Values from experiment

Measurements on Fe3N (ε (B8_1)) yield a unit cell of a = 2.705 Å, c = 4.376 Å.